{"formula": "Cu (Fm-3m, 200 K)", "source": "measured", "thermal conductivity [W/(m K)]": 413}
{"formula": "BeO (ceramic, 99.5% pure)", "source": "measured", "thermal conductivity [W/(m K)]": 215}
{"formula": "Al (99%, cold-drawn wire, 200 K)", "source": "measured", "thermal conductivity [W/(m K)]": 220}
{"formula": "Al2O3 (ceramic, refractory alumina, 273.2 K)", "source": "measured", "thermal conductivity [W/(m K)]": 40}
{"formula": "MnSi (293 K)", "source": "measured", "thermal conductivity [W/(m K)]": 9.4}
{"formula": "C (graphite, pyrolytic, along c, 300 K)", "source": "measured", "thermal conductivity [W/(m K)]": 5.71}
{"formula": "Cu3SbSe4 (total, 300 K)", "source": "measured", "thermal conductivity [W/(m K)]": 3.11}
{"formula": "Pt", "source": "measured", "thermal conductivity [W/(m K)]": 73.2}